[lab-measured] NaTaO3 (orthorhombic perovskite, pseudo-monoclinic perovskite subcell, a = b, not the orthorhombic cell, 293 K): unit cell = a = 3.89 Å